Measured properties

formula, source, quadrupole splitting [mm/s]
"AuSe (powder, α, Au(I) site, side-by-side doublet fit, for Au)", measured, 4.87
"Sr0.95Ca0.05Fe0.5Co0.5O2.67 (cubic perovskite, nucleogenic 57Fe on Co sites, doublet C' of three-doublet fit, for Fe, 298 K)", measured, 1.49
"NaSnF3 (for Sn, 80 K)", measured, 1.84
"Fe2O3 (R-3c, hematite, weakly ferromagnetic state above Morin transition, negative sign, for Fe)", measured, 0.2